Experiments find that InCl3 has a melting point of 580 °C.
Experiments find that LiYF4 (laser crystal, rare-earth-doped) has a melting point of 825 °C.